barium fluoride (BaF2)
Band gap: 10.59 eV

Ag2BaSiSe4
Band gap: 1.83 eV

BaCsFe4As4
Band gap: 0 eV

Ba2Cr4GeSe10
Band gap: 0.64 eV